Values from experiment

By experiment, one obtains for LiTaO3 (trigonal, 293 K) an elastic constant C33 of 282.7 GPa.
Measurements on ZnS (hexagonal, constant electric field) yield an elastic constant C33 of 127.6 GPa.
By experiment, one obtains for PbMoO4 (293 K) an elastic constant C33 of 95.2 GPa.
Measurements on Al2O3 (trigonal, 300 K) yield an elastic constant C33 of 499.11 GPa.